formula, source, microindentation hardness [GPa]
ZrC (ceramic), measured, 29.3
CdS, measured, 1.22